Reported measurements

compound & method & heat capacity [J/(mol K)] \\
\hline
Ce (298.15 K) & experiment & 28.8 \\
Si3N4 (P63/m, β) & experiment & 100 \\
Li2BeF4 (298 K) & experiment & 135.3 \\
Mg2Si (Fm-3m, C1 type, 298 K) & experiment & 67.86 \\